Experimental results

| formula | activation energy of diffusion [kcal/mol], experimental |
|---|---|
| Fe (bcc, for Fe) | 67.2 |
| Fe0.9653Al0.0347 (polycrystal, for Co) | 53 |
| Ag0.502Mg0.498 (polycrystal, for Ag, 773 to 973 K) | 40.6 |
| Ag0.9956Sn0.0044 (for Ag, 973 to 1123 K) | 40.9 |